## Y (hcp, 293 K)
Measured results
thermal conductivity: 17 W/(m K)